| formula | transverse speed of sound [km/s], measured |
|---|---|
| Mg1.86Fe0.14SiO4 (olivine, displacement along [1-10], along [110]) | 5.2 |
| MgO (Fm-3m, rock salt, Hill average of single-crystal elastic constants, 298 K) | 6.1 |